Experimental results

formula, source, unit cell
"MoSi2 (C11, tetragonal)", experimental, "a = 3.2 Å, c = 7.861 Å"
TiO (face-centred cubic), experimental, a = 4.18 Å
"Sr3Y2Ge3O12 (Ia-3d, garnet)", experimental, a = 13.085 Å
"Lu2O3 (Ia-3, D5_3 (bixbyite type))", experimental, a = 10.37 Å
InGeTe2 (cubic), experimental, a = 6.02 Å
"Mn2GeO4 (β, modified spinel)", experimental, "a = 6.025 Å, b = 12.095 Å, c = 8.752 Å"
"Ir2Th (Fd-3m, C15)", experimental, a = 7.664 Å
GaAs, experimental, a = 5.6 Å
"K0.67TaS2 (powder, ζ, alkali content x approximately 2/3)", experimental, "a = 3.332 Å, c = 16.2 Å"
"Al65Cu20Fe10Mn5 (one-dimensional quasicrystal, periodic direction, variant 1)", experimental, "a = 18.4 Å, c = 12 Å"
Dy(OH)3 (hexagonal), experimental, "a = 6.28 Å, c = 3.56 Å"
TiTe (hexagonal), experimental, "a = 3.842 Å, c = 6.403 Å"
"(NH4)2SeCl6 (Fm-3m, K2PtCl6 type (J1_1))", experimental, a = 9.96 Å
"Cs2TeBr6 (Fm-3m, cubic)", experimental, a = 10.919 Å
CuAl6(PO4)4(OH)8(H2O)4 (turquoise), experimental, "a = 7.48 Å, b = 9.95 Å, c = 7.69 Å"
"CuCl (P63mc, wurtzite, 683 K)", experimental, "a = 3.91 Å, c = 6.42 Å"
(NH4)4P2O7, experimental, "a = 11.77 Å, b = 6.51 Å, c = 13.63 Å"
PbHfS3 (orthorhombic), experimental, b = 3.746 Å
"Nb3Sn (Pm-3n, A15, bronze-processed wire filaments, reacted 800 C/70 h, 300 K)", experimental, a = 5.289 Å
"Ag1.55Cu0.45S (jalpaite, tetragonal (III), 298 K)", experimental, "a = 8.673 Å, c = 11.756 Å"
"Cu5Si (γ, β-Mn type)", experimental, a = 6.211 Å
LaCoAl4 (LaCoAl4 type), experimental, "a = 4.07 Å, b = 7.7 Å, c = 7.07 Å"
EuSO4 (powder), experimental, a = 8.382 Å
Ca(Tb0.5Nb0.5)O3 (monoclinic), experimental, "a = 4.03 Å, b = 4.03 Å, c = 4.03 Å"
"DyMnO3 (orthorhombic perovskite, from nitrate solution, oxygen content not analysed)", experimental, "a = 5.275 Å, b = 5.828 Å, c = 7.375 Å"
"Gd (Im-3m, bcc, high-temperature phase)", experimental, a = 4.05 Å
"Sr3ZnCoO6 (R-3c, K4CdCl6 type)", experimental, "a = 9.552 Å, c = 10.888 Å"
"Co2Ta (P63/mmc, C14)", experimental, "a = 4.838 Å, c = 7.835 Å"
"ScSi1.66 (P6/mmm, AlB2 type)", experimental, "a = 3.66 Å, c = 3.87 Å"
"MoC (γ, hexagonal)", experimental, c = 2.785 Å
MnF2 (rutile), experimental, a = 4.875 Å
"Ni2.16Mn0.84Ga (powder, cubic, 298 K)", experimental, a = 5.825 Å